Experiment gives MgSO4 (orthorhombic, calculated from X-ray cell) a density of 2.9 g/cm³. Experiment gives Dy6FeGe2S14 (hexagonal, X-ray density from lattice parameters) a density of 5.7 g/cm³. Experiment gives S (monoclinic, printed as specific gravity) a density of 2 g/cm³. Experiments find that Tm (hexagonal) has a density of 9.3 g/cm³. Experiments find that Ba3Ga2N4 (orthorhombic, calculated from X-ray cell) has a density of 6.1 g/cm³. Experiments find that Ca(BrO3)2(H2O) has a density of 3.3 g/cm³. Experiments find that Al2O3 (ceramic, 99.9% pure, fine-grained) has a density of 3.9 g/cm³. Experiment gives Ca4Al6Si6O24CO3 (meionite, specific gravity of mineral, 298 K) a density of 2.8 g/cm³. Experiment gives Na2B4O7(H2O)10 (borax, approximate value) a density of 1.7 g/cm³. Experiments find that Na3Ca3GaP4 (hexagonal, 200 K) has a density of 2.5 g/cm³. Experiment gives Cu2B2Cl2O4(H2O)4 (P4/nmm, bandylite) a density of 2.8 g/cm³. Experiments find that Fe1.84Mg0.08Mn0.08Ca0.004SiO4 (Pnma, olivine) has a density of 4.3 g/cm³.